Laboratory data

Q: What standard entropy has been measured for KAlSiO4 (kaliophilite, 298 K)?
A: 130 J/(mol K).

Task: give the experimental result for Sn (white tin, 298 K).
Answer: standard entropy 51.55 J/(mol K)

Q: What standard entropy has been measured for GeO2 (crII, 298.15 K)?
A: 39.71 J/(mol K).

Q: What standard entropy has been measured for Sr2SiO4 (Pnma, orthorhombic, 298 K)?
A: 153.1 J/(mol K).